Laboratory data

formula, source, formation enthalpy [kJ/mol]
UO2(AsO3)2 (298 K), lab-measured, -2156.6
"S (monoclinic, relative to rhombic sulfur, 298 K)", lab-measured, 0.3